Measured properties

In the laboratory, Al6Si2O13 (ceramic, mullite, sintered, at 0.3-10 GHz) shows a static permittivity of 6.4.
In the laboratory, (Pb0.855Nd0.11)(Ti0.94Mn0.02In0.04)O3 (ceramic, perovskite, poled ceramic, along poling axis, constant stress, along c, 298 K) shows a static permittivity of 248.
In the laboratory, Ba2NaNb5O15 (small alternating voltage, along b, 298 K) shows a static permittivity of 242.
According to lab measurements, K2CO3 (at 0.2 MHz, 291 K) has a static permittivity of 4.96.
In the laboratory, KNbO3 (perovskite, orthorhombic mm2, along b) shows a static permittivity of 1200.
In the laboratory, CaTiO3 (ceramic, at microwave frequency) shows a static permittivity of 170.
In the laboratory, CaTi0.5Al0.25Ta0.25O3 (ceramic, microwave frequency) shows a static permittivity of 41.
In the laboratory, Ba0.725Ca0.275Fe0.5Nb0.5O3 (ceramic, at 6.3 GHz) shows a static permittivity of 62.4.
According to lab measurements, LiNbO3 (clamped, along a) has a static permittivity of 44.
According to lab measurements, KNbO3 (at 100 kHz, along c, 298 K) has a static permittivity of 40.
According to lab measurements, SiO2 (amorphous, at 9.4 GHz, 473 K) has a static permittivity of 3.83.
According to lab measurements, K0.5Na0.5NbO3 (ceramic, hot pressed) has a static permittivity of 490.